Values from experiment

CoO (CoO(II)) by measurement -> Néel temperature 270 K
LuMnO3 (hexagonal) by measurement -> Néel temperature 90 K
Fe0.902S by measurement -> Néel temperature 600 K
NdCrO3 (canted antiferromagnet) by measurement -> Néel temperature 214 K
EuFe2As2 (ThCr2Si2 type, approximate, Fe sublattice ordering) by measurement -> Néel temperature 187 K
DyPt2Si2 (P4/nmm, CaBe2Ge2 type) by measurement -> Néel temperature 7 K
MnBi2Te4 (exfoliated flake, 3 septuple layers thick) by measurement -> Néel temperature 18 K
CsMnBr3 (three-dimensional ordering of chain compound) by measurement -> Néel temperature 8.3 K
CeB6 (Pm-3m, CaB6 type) by measurement -> Néel temperature 2.5 K
Ni(OH)2 (P-3m1, CdI2 type, bulk) by measurement -> Néel temperature 25.75 K
Tm (P63/mmc, hcp, onset of c-axis sinusoidally modulated order) by measurement -> Néel temperature 56 K
Tb0.64Y0.36Sb by measurement -> Néel temperature 8.5 K
MnF2 (P42/mnm, rutile) by measurement -> Néel temperature 68 K
NH4FeF4 by measurement -> Néel temperature 135 K
CoBr2 (hexagonal) by measurement -> Néel temperature 19 K
La2CuO4 (approximate) by measurement -> Néel temperature 325 K
AgNMn3 (first-order transition) by measurement -> Néel temperature 290 K
K4(AlSiO4)3 (sodalite) by measurement -> Néel temperature 70 K
PrMnSi2 (Cmcm, TbFeSi2 type, Pr sublattice ordering, ferromagnetic above) by measurement -> Néel temperature 35 K
NiPSe3 by measurement -> Néel temperature 206 K
CsCrI3 (β, approximate) by measurement -> Néel temperature 27 K
FeS by measurement -> Néel temperature 613 K
Dy (antiferromagnetic to paramagnetic; ferromagnetic below 85 K) by measurement -> Néel temperature 178.5 K
Dy (helical antiferromagnetic below this) by measurement -> Néel temperature 179 K
RbCoBr3 by measurement -> Néel temperature 36 K
ErAu2 by measurement -> Néel temperature 6 K
GdMo6Se8 by measurement -> Néel temperature 0.75 K
BaFe2O4 by measurement -> Néel temperature 880 K
GdH2 (Fm-3m, fluorite type) by measurement -> Néel temperature 18.3 K
CrF2 (P21/c, distorted rutile) by measurement -> Néel temperature 53 K
Cr2As by measurement -> Néel temperature 393 K
PrMnO3.017 (powder) by measurement -> Néel temperature 95 K